Values from experiment

| compound | unit cell, measured |
|---|---|
| MoGe2 (PbCl2 type) | a = 6.343 Å, b = 3.451 Å, c = 8.582 Å |
| Ag3AuS2 (P4122, uytenbogaardtite) | a = 9.75 Å |
| Ca8.4Mn1.1Fe0.5(PO4)6(OH)2 (P63/m, H5_7 type) | a = 9.56 Å, c = 6.74 Å |
| La2S3 (I-43d, γ, Th3P4-defect structure) | a = 8.725 Å |